Laboratory data

GaN (p-type, chemically cleaned, air-exposed, with Ni) was studied experimentally, and its Schottky barrier for holes equals 2.4 eV.